Measured properties

## Ag2BaSnS4 (orthorhombic)
Measured results
unit cell: a = 6.885 Å

## LiNi0.8Co0.1Mn0.1O2 (R-3m, powder, α-NaFeO2 type)
Measured results
unit cell: a = 2.872 Å, c = 14.198 Å